{"formula": "Bi0.43Pb0.57Sc0.43Ti0.57O3 (rhombohedral perovskite)", "source": "experimental", "ferroelectric Curie temperature [°C]": 402}
{"formula": "Pb(Yb0.25Nb0.25Ti0.5)O3 (film, perovskite, epitaxial film, approximate, from permittivity maximum)", "source": "experimental", "ferroelectric Curie temperature [°C]": 380}
{"formula": "Ba0.95Bi0.05Zn0.025Ti0.975O3 (tetragonal-cubic transition)", "source": "experimental", "ferroelectric Curie temperature [°C]": 104}
{"formula": "Bi0.511Pb0.489Fe0.511Zr0.326Ti0.163O3 (ceramic, perovskite, rhombohedral and tetragonal phases coexist)", "source": "experimental", "ferroelectric Curie temperature [°C]": 431}